[measured] NdB6 (approximate): Néel temperature = 8 K
[measured] La2CuO4 (orthorhombic, onset, vacuum annealed 250 C, oxygen-deficient): Néel temperature = 200 K
[measured] RbFe3(SO4)2(OH)6 (R-3m, jarosite): Néel temperature = 64.4 K
[measured] CrSb2: Néel temperature = 274 K
[measured] Ho0.5Tb0.5 (onset of helical order): Néel temperature = 185 K
[measured] TbPO4 (I41/amd, zircon, upper of two transitions, moments along c): Néel temperature = 2.28 K
[measured] Y0.25Er0.75: Néel temperature = 70.6 K
[measured] CeIr3Si2 (upper of two successive magnetic transitions): Néel temperature = 4.1 K
[measured] TmAl (Pbcm): Néel temperature = 11 K
[measured] Gd0.125Dy0.875: Néel temperature = 190 K
[measured] NiCl2(H2O)2 (paramagnetic to first antiferromagnetic phase): Néel temperature = 7.258 K
[measured] Fe2O3 (R-3c, hematite, canted antiferromagnet): Néel temperature = 948 K
[measured] RbMnF4(H2O) (canted antiferromagnet): Néel temperature = 8.5 K
[measured] Th0.71U0.29Co2Ge2 (I4/mmm, polycrystal, ThCr2Si2 type, U moments order; Co moments order ferromagnetically at lower temperature): Néel temperature = 160 K
[measured] Fe2As (P4/nmm): Néel temperature = 368 K
[measured] GdBa2Cu3O7 (ordering of rare-earth moments): Néel temperature = 2.25 K